Experimental results

formula, source, linear thermal expansion coefficient [10⁻⁶/K]
"CdTe (negative minimum of expansion, 28 K)", lab-measured, -3.3
La (273 to 373 K), lab-measured, 5.1
"Co (Fm-3m, fcc)", lab-measured, 13.5
"Mg (averaged over directions, 300 K)", lab-measured, 25.8
"Mg2Al4Si5O18 (polycrystal, cordierite, 298 to 973 K)", lab-measured, 2.6
"Au (film, electroplated, cyanide bath)", lab-measured, 14.2
"Be3Al2Si6O18 (P6/mcc, beryl, below 100 °C, in the basal plane)", lab-measured, 3
"CdS (hexagonal, in the basal plane)", lab-measured, 6.5
"SiO2 (quartz, along c, 298 K)", lab-measured, 7.48
BeO (293 to 2273 K), lab-measured, 10.95
"ZnO (zincite, in the basal plane, 298 K)", lab-measured, 5.14
"Ag (fcc, 100 K)", lab-measured, 14.7
"Al2O3 (polycrystal, 273 to 1600 K)", lab-measured, 8.39
"ZrSiO4 (ceramic, zircon, mean up to the upper temperature)", lab-measured, 4.6
Pt (1200 K), lab-measured, 11.4
"BaFeSn(PO4)3 (powder, NZP type, along c, 298 to 1073 K)", lab-measured, 2.39